Reported measurements

formula, source, magnetic order
"TbCoO3 (Pnma, GdFeO3 type, canted)", measured, antiferromagnetic
"Pr (hexagonal, sinusoidal)", measured, antiferromagnetic
Gd5Ge2Si1.2Sn0.8 (Gd5Si4-type orthorhombic (type I)), measured, ferromagnetic
FeBr2 (at low magnetic field), measured, antiferromagnetic
"NdMnO3 (A-type, Mn spins along b)", measured, antiferromagnetic
Co2NbSn, measured, ferromagnetic
"Mn0.976Ru0.024 (polycrystal, α-Mn)", measured, antiferromagnetic
Cu3(CO3)2(OH)2 (azurite), measured, antiferromagnetic
Ni36Co14Mn40Sn10, measured, ferromagnetic
"Pr0.6Ca0.4MnO3 (perovskite, CE-type, canted below about 40 K)", measured, antiferromagnetic
Na2CoFeF7 (weberite), measured, ferrimagnetic
"Co0.995Cr0.0033O (powder, rock-salt, cation-deficient solid solution)", measured, antiferromagnetic
"VOSe2O5 (P4cc, 3-up-1-down spin structure)", measured, ferrimagnetic
PuP (rock-salt), measured, ferromagnetic
"Nd2Co12P7 (P-6, Zr2Fe12P7 type, ground state, Co and Nd sublattices antiparallel along c; ferromagnetic at higher temperature)", measured, antiferromagnetic
"TmMn0.7Fe0.3O3 (P63cm, powder, hexagonal)", measured, antiferromagnetic
NiCl2 (hexagonal magnetic-ion lattice), measured, antiferromagnetic
FeRh (becomes ferromagnetic above 333 K), measured, antiferromagnetic
"Mn1.9Cr0.1Sb (ferrimagnetic at 50 C, 298 K)", measured, antiferromagnetic
"YbVO3 (distorted perovskite, G-type V order, weak ferromagnetic component)", measured, antiferromagnetic
"Er2Mn2O7 (Fd-3m, cubic pyrochlore)", measured, ferromagnetic
La0.25Ca0.75MnO3 (distorted perovskite), measured, antiferromagnetic
TmRu2Si2, measured, ferromagnetic
Tb (α'), measured, ferromagnetic
"CrCl3 (R-3, FeCl3 type, ferromagnetic layers coupled antiferromagnetically, metamagnetic in field)", measured, antiferromagnetic
Gd2Rh3Si5, measured, antiferromagnetic
Fe0.69Pd0.31 (cubic), measured, ferromagnetic
Cr3Se4 (ceramic), measured, antiferromagnetic
Co2CrGa, measured, ferromagnetic
"La0.2Sr0.8MnO3 (tetragonal, C-type)", measured, antiferromagnetic
"CePd2Si (Pnma, Fe3C type)", measured, ferromagnetic
Tb0.63Y0.37, measured, antiferromagnetic